Laboratory data

- Si (indirect gap, valence Gamma to conduction X): pressure slope of the gap (lab-measured) -15 meV/GPa
- InSb (to 2 kbar, resistivity and Hall effect, 273 to 327 K): pressure slope of the gap (lab-measured) 145 meV/GPa
- ZnGeAs2 (direct gap): pressure slope of the gap (lab-measured) 97 meV/GPa
- BiFeO3 (rhombohedral, below 3.4 GPa, optical absorption under pressure): pressure slope of the gap (lab-measured) -58 meV/GPa
- InN (film, optical absorption, 298 K): pressure slope of the gap (lab-measured) 30 meV/GPa
- C60 (approximate): pressure slope of the gap (lab-measured) -50 meV/GPa
- Te (light polarized parallel to c, to 2 kbar, optical absorption edge): pressure slope of the gap (lab-measured) -180 meV/GPa
- InP (direct gap): pressure slope of the gap (lab-measured) 85 meV/GPa